Values from experiment

compound, source, vacancy migration energy [eV]
"Ge (p-type, Ga or In doped, electron irradiated, annealing stage I attributed to vacancy, for Ge, 80 to 140 K)", measured, 0.1
"BeO (cation vacancy, migration enthalpy, for Be)", measured, 2.4
Al (for Al), measured, 0.62
Si (doubly positive vacancy), measured, 0.33
Pt (fcc), measured, 1.4
"LiBr (for Li, 543 to 813 K)", measured, 0.39
"NaCl (enthalpy at elevated temperatures, for Cl)", measured, 0.77
Fe, measured, 0.7
"C (Fd-3m, diamond)", measured, 2.4
Pt, measured, 1.4
Al (single vacancy), measured, 0.65
"Si (doubly positive vacancy, low-resistivity p-type)", measured, 0.32